Laboratory data

According to lab measurements, BaB2O4 (β, unclamped (constant stress), in the basal plane) has a static permittivity of 6.7. According to lab measurements, Al2O3 (film, at 1 MHz, thin ALD film on Si, 298 K) has a static permittivity of 7.5.